Pb2SO4F2 (at 589 nm, greatest principal value) | experimental | refractive index 1.897
CaAl2Si3O10(H2O)3 (at 589 nm, scolecite, natural crystal, Brazil, greatest principal value) | experimental | refractive index 1.523
C (amorphous, film, at 632 nm, diamond-like carbon, laser-ablated from graphite, 308 nm, 3e8 W/cm2) | experimental | refractive index 2.2
(CaO)4(Al2O3)(H2O)19 (at 589 nm, α2, in the basal plane) | experimental | refractive index 1.5
Ca6Mn2(SO4)2(CO3)2(OH)12(H2O)24 (P63, at 589 nm, jouravskite, in the basal plane) | experimental | refractive index 1.556
Cs2PdCl4 (at 589 nm, along c) | experimental | refractive index 1.56
MgCl2 (at 589 nm, hexagonal, lower of two listed values) | experimental | refractive index 1.59
LiNbO3 (at 1064 nm, trigonal, congruent melt, in the basal plane) | experimental | refractive index 2.232